compound	formation enthalpy (experimental) [kJ/mol]
SiO2 (α-tridymite, 298.15 K)	-907.5
GeO (298 K)	-262
LiAlSi2O6 (α-spodumene, 298.15 K)	-3053.5
Cr2N (hexagonal, 298 K)	-125.5
B10H14 (298 K)	-28.87
NiS (millerite, 298.15 K)	-91
Na2Cr2O7 (298 K)	-1978.6
Zn3As2 (298.15 K)	-133.89
Rb2O (298 K)	-330.34
Ag2SO3	-491.02
Ta2Al (298 K)	-34.2
Cs2UO4 (powder, from HF cycle, 298.15 K)	-1928.5